{"formula": "Al (refined aluminium)", "source": "lab-measured", "shear modulus [GPa]": 25}
{"formula": "RbCl (polycrystal, cubic, polycrystal average from single-crystal data, 293 K)", "source": "lab-measured", "shear modulus [GPa]": 7.5}
{"formula": "B (vapour-deposited filament with thin tungsten boride core, amorphous to extremely fine-grained)", "source": "lab-measured", "shear modulus [GPa]": 180}
{"formula": "CsCdBr3 (P63/mmc, G44=G55, approximate)", "source": "lab-measured", "shear modulus [GPa]": 4.5}
{"formula": "Gd (hcp)", "source": "lab-measured", "shear modulus [GPa]": 22}
{"formula": "MgO (periclase, VRH aggregate from single-crystal moduli, 298 K)", "source": "lab-measured", "shear modulus [GPa]": 131}
{"formula": "Zn (polycrystal, hcp, 293 K)", "source": "lab-measured", "shear modulus [GPa]": 42}
{"formula": "Ir", "source": "lab-measured", "shear modulus [GPa]": 206}
{"formula": "Ag (polycrystal, cast block, average over directions)", "source": "lab-measured", "shear modulus [GPa]": 29}
{"formula": "PbMoO4 (Hill average from single-crystal elastic constants, 298 K)", "source": "lab-measured", "shear modulus [GPa]": 24}
{"formula": "MnO (polycrystal, cubic, isotropic average from single-crystal data, 293 K)", "source": "lab-measured", "shear modulus [GPa]": 66}
{"formula": "Be (0 K)", "source": "lab-measured", "shear modulus [GPa]": 157}
{"formula": "H2O (P63/mmc, polycrystal, ice Ih, 260 K)", "source": "lab-measured", "shear modulus [GPa]": 3.6}
{"formula": "Cd", "source": "lab-measured", "shear modulus [GPa]": 21}
{"formula": "Mg3.5AlSi3.5O12 (garnet)", "source": "lab-measured", "shear modulus [GPa]": 92}
{"formula": "Dy2O3 (ceramic, extrapolated to zero porosity, 298 K)", "source": "lab-measured", "shear modulus [GPa]": 65}
{"formula": "TlCdF3", "source": "lab-measured", "shear modulus [GPa]": 23}
{"formula": "Ti (P63/mmc, polycrystal, α (hcp), at the alpha-beta transition temperature, 1155 K)", "source": "lab-measured", "shear modulus [GPa]": 20}
{"formula": "C (Fd-3m, film, diamond, nanocrystalline film, softened by grain boundaries)", "source": "lab-measured", "shear modulus [GPa]": 367}
{"formula": "(SnS)1.2(TiS2)2 (polycrystal, G1, interlayer shear, from VT1 and density, textured polycrystal, in the basal plane)", "source": "lab-measured", "shear modulus [GPa]": 9.6}
{"formula": "MgO", "source": "lab-measured", "shear modulus [GPa]": 126}
{"formula": "Cu3AsSe4 (298 K)", "source": "lab-measured", "shear modulus [GPa]": 25}
{"formula": "Ir", "source": "lab-measured", "shear modulus [GPa]": 210}
{"formula": "Mg2SiO4 (forsterite (α), 298 K)", "source": "lab-measured", "shear modulus [GPa]": 79}
{"formula": "ThO2 (Fm-3m, thorianite, fluorite type)", "source": "lab-measured", "shear modulus [GPa]": 94}
{"formula": "Mg (hcp)", "source": "lab-measured", "shear modulus [GPa]": 16}
{"formula": "Ta", "source": "lab-measured", "shear modulus [GPa]": 71}
{"formula": "Al2O3 (isotropic average from single-crystal moduli, 1800 K)", "source": "lab-measured", "shear modulus [GPa]": 128}
{"formula": "CaMg(CO3)2 (dolomite, isotropic polycrystal average)", "source": "lab-measured", "shear modulus [GPa]": 45}
{"formula": "Pb (373 K)", "source": "lab-measured", "shear modulus [GPa]": 6.5}
{"formula": "TiC (298 K)", "source": "lab-measured", "shear modulus [GPa]": 193}
{"formula": "Ti2AlC (P63/mmc)", "source": "lab-measured", "shear modulus [GPa]": 118}